Measured properties

As measured, W (Im-3m, bcc) is found to have a work function of 4.55 eV.

CeO2 was studied experimentally, and its work function equals 3.2 eV.

As measured, ZnO is found to have a work function of 4.65 eV.

As measured, PrB6 (extrapolated to 0 K; increases linearly with temperature) is found to have a work function of 3.46 eV.

As measured, TaB2 (extrapolated to 0 K from linear high-temperature dependence) is found to have a work function of 4.06 eV.

U (Cmcm, α) was studied experimentally, and its work function equals 3.63 eV.

As measured, Bi2Te3 ((0001) face) is found to have a work function of 5.4 eV.

S was studied experimentally, and its work function equals 5.4 eV.

Tl (hcp) was studied experimentally, and its work function equals 3.7 eV.

As measured, Nb ((100) face, bcc) is found to have a work function of 4.02 eV.

SrO (bulk) was studied experimentally, and its work function equals 2.3 eV.

Fe (approximate, surface state affects value) was studied experimentally, and its work function equals 4.63 eV.

As measured, Pd ((111) face) is found to have a work function of 5.6 eV.

As measured, LaB6 ((210) face, effective work function, bulk B/La = 6.09, 1600 K) is found to have a work function of 2.46 eV.

Th was studied experimentally, and its work function equals 3.49 eV.

As measured, Nb (polycrystal, from Rb+/Br- ion ratio with RbBr beam, 1928 K) is found to have a work function of 3.86 eV.

Si ((111) face, p-type 1 ohm cm, 7x7, bands flattened by surface photovoltage, 60 K) was studied experimentally, and its work function equals 5.55 eV.

As measured, Al is found to have a work function of 4 eV.

Cu ((100) face) was studied experimentally, and its work function equals 4.73 eV.

Ge (clean surface) was studied experimentally, and its work function equals 4.4 eV.

Eu was studied experimentally, and its work function equals 2.5 eV.

As measured, Sb is found to have a work function of 4.3 eV.

As measured, Ir is found to have a work function of 5.05 eV.

As measured, Sb2Te3 is found to have a work function of 4.45 eV.